Reported measurements

[experimental] LiGaSe2 (at 2300 nm, d24): second-harmonic coefficient = 7.7 pm/V
[experimental] KNbO3 (orthorhombic (mm2), d24, fundamental 1064 nm where available): second-harmonic coefficient = -13 pm/V
[experimental] GaP (F-43m, zincblende, d14): second-harmonic coefficient = 75 pm/V
[experimental] BaB2O4 (d33): second-harmonic coefficient = 0.04 pm/V
[experimental] KH2PO4 (d36): second-harmonic coefficient = 0.42 pm/V
[experimental] PbTiO3 (at 1064.2 nm, tetragonal, d31): second-harmonic coefficient = 37.6 pm/V
[experimental] GaAs (at 1064 nm, d36, absolute value): second-harmonic coefficient = 170 pm/V
[experimental] K3MoOS3Cl (at 1320 nm, orthorhombic, d32, magnitude; sign opposite to d33): second-harmonic coefficient = 1.24 pm/V
[experimental] KH2PO4 (I-42d, tetragonal, d36): second-harmonic coefficient = 0.39 pm/V
[experimental] Nd0.3Gd1.7(MoO4)3 (at 1060 nm, d31): second-harmonic coefficient = -2.5 pm/V
[experimental] CsH2AsO4 (at 1060 nm, d36): second-harmonic coefficient = 0.402 pm/V
[experimental] KIO2F2 (at 1064 nm, d32, sign undetermined, relative to LiIO3 d33): second-harmonic coefficient = 0.16 pm/V